composition & method & Schottky barrier for electrons [eV] \\
\hline
Si (n-type Si, with Mo) & experiment & 0.6 \\
GaN (n-type, Pt/Ru bilayer contact, with Ru) & experiment & 0.73 \\